Values from experiment

Measurements on Mg1.96Fe0.04SiO4 (polycrystal, olivine (forsterite), average over crystal orientations, 298 K) yield a thermal conductivity of 5.06 W/(m K). Measurements on Cu (RRR = 163, impurity-limited, zero field, 4.2 K) yield a thermal conductivity of 950 W/(m K). By experiment, one obtains for TiC (film, 1373 K) a thermal conductivity of 41.4 W/(m K). Measurements on Ti (293 K) yield a thermal conductivity of 17.04 W/(m K). Measurements on Ti (engineering material) yield a thermal conductivity of 20 W/(m K). By experiment, one obtains for GaP (F-43m, 300 K) a thermal conductivity of 100 W/(m K). By experiment, one obtains for (Ni0.09Co0.91)4Sb12 (polycrystal, n-type, nanograined, ball-milled and hot-pressed, 298 K) a thermal conductivity of 3 W/(m K). By experiment, one obtains for AlN (ceramic, sintered) a thermal conductivity of 180 W/(m K).